formula	ferroelectric Curie temperature (experimental) [°C]
PbSc0.5Ta0.5O3 (film, sputtered on Si)	10
Pb(Zr0.95Ti0.05)O3 (ceramic, doped with 1 wt% Sb2O5)	202
LiTaO3 (thermal expansion sample; varies with stoichiometry)	601
LiNbO3 (doped with 1 mol% MgO)	1170
Ba2NaNb5O15 (approximate)	580
K0.475Na0.475Li0.05Nb0.95Ta0.05O3 (ceramic, perovskite)	430
Pb5Ge2SiO11	60
KNO3 (R3m, III, on cooling from phase I; phase III metastable)	125
Pb6Bi4W2O18	400
BaTiO3 (tetragonal, cubic to tetragonal)	120
LiNbO3 (R3c)	1197
LiTaO3 (LiNbO3 type)	618
Sr0.67Ba0.33Nb2O6	62
Bi4Ti3O12 (Fmmm)	675
PbBi3Ti2NbO12	290
Ba0.917Ca0.083TiO3 (ceramic)	115